Reported measurements

formula & method & density [g/cm³] \\
\hline
Ag3AsS3 (proustite, mineral, listed as specific gravity) & experiment & 5.6 \\
Ar (fcc, low temperature) & experiment & 1.6 \\
Gd0.33TaO3 (perovskite, from unit-cell volume) & experiment & 8 \\
BaAl0.4Fe11.6O19 (ceramic, M-type hexaferrite, X-ray theoretical density, sintered with 3 wt% Bi2O3) & experiment & 5.3 \\
Cu3Al4(PO4)3(OH)9(H2O)4 (zapatalite, tetragonal) & experiment & 3 \\
Al2O3 (R-3c, sapphire, filament, 254 um diameter) & experiment & 4 \\
Ca(UO2)3(CO3)2O2(H2O)6 (fontanite) & experiment & 4.1 \\
BeO (hexagonal) & experiment & 3 \\
SiO2 (amorphous, film, densified at 600-1000 C) & experiment & 2.2 \\
In2O3 (Ia-3, cubic bixbyite) & experiment & 7.1 \\
Fe0.704Cr0.202Ni0.094 (fcc) & experiment & 7.9 \\
Cs (173 K) & experiment & 2 \\